Values from experiment

formula & method & transition pressure [kbar] \\
\hline
BaF2 (Fm-3m, fluorite, to orthorhombic α-PbCl2 structure, static hydrostatic compression, 295 K) & experiment & 26.8 \\
K2Cr2O7 (III, to IV, 373 K) & experiment & 48 \\
KCl & experiment & 19.7 \\
CuBr (F-43m, zinc blende (CuBr III), to tetragonal CuBr V, approximate) & experiment & 45 \\
RbI (298 K) & experiment & 4 \\
P (yellow, to black phosphorus, shock, above 200 C) & experiment & 80 \\
Pb (Fm-3m, fcc, to hcp, 298 K) & experiment & 130 \\
EuS (Fm-3m, NaCl type, to CsCl structure) & experiment & 210 \\